Values from experiment

formula	magnetic anisotropy constant (measured) [MJ/m³]
Fe0.6Co0.4 (293 K)	0.0045
Fe0.926Si0.074 (K1, 3.85 percent Si taken as weight percent)	0.0287